Reported measurements

## AlN (wurtzite, in the basal plane)
Experimental results
static permittivity: 7.76

## ZnSe (cubic, constant stress)
Experimental results
static permittivity: 9.25

## Bi4Ti3O12 (ceramic, bismuth layer (Aurivillius), free (unclamped), approximate, 298 K)
Experimental results
static permittivity: 120

## Al2O3 (average low-frequency value, 298 K)
Experimental results
static permittivity: 8.8

## BaTiO3 (clamped, constant strain, along a)
Experimental results
static permittivity: 1970

## LiTaO3 (unclamped (constant stress), in the basal plane, 298 K)
Experimental results
static permittivity: 51

## La0.8Ti0.6Al0.4O3 (ceramic, at 6 GHz, sintered in oxygen)
Experimental results
static permittivity: 40

## GaAs (linear fit below 600 K, extrapolated to 0 K)
Experimental results
static permittivity: 12.4